- GdCo5: density (measured) 8.86 g/cm³
- Pd0.7Ag0.3: density (measured) 11.5 g/cm³